Experimental results

Task: give the experimental result for NaCl0.885Br0.115 (Fm-3m, rock salt, adiabatic, from single-crystal elastic constants, 300 K).
Answer: bulk modulus 24.08 GPa

Task: give the experimental result for Dy (isothermal, 298 K).
Answer: bulk modulus 38.4 GPa

Q: What bulk modulus has been measured for KMg3AlSi3O10(OH)2 (phlogopite)?
A: 58.5 GPa.

Q: What bulk modulus has been measured for RbI (6-coordinated)?
A: 11.3 GPa.

Q: What bulk modulus has been measured for GaAs (F-43m, zincblende)?
A: 74.8 GPa.

Task: give the experimental result for Ti (commercial purity).
Answer: bulk modulus 104 GPa

Q: What bulk modulus has been measured for RbCl (from single-crystal elastic constants, 300 K)?
A: 16.5 GPa.

Q: What bulk modulus has been measured for ZrN (Fm-3m, rock salt, from single-crystal elastic constants)?
A: 216 GPa.